KAlSi3O8 (microcline, along [010]) | experimental | longitudinal speed of sound 8.15 km/s
Al2O3 (ceramic, 99.9% Al2O3, 4 um grains) | experimental | longitudinal speed of sound 10.82 km/s
PbMoO4 (I41/a, tetragonal, along [001]) | experimental | longitudinal speed of sound 3.67 km/s
BeO (ceramic, not fully dense, 2.84 g/cm3) | experimental | longitudinal speed of sound 11.5 km/s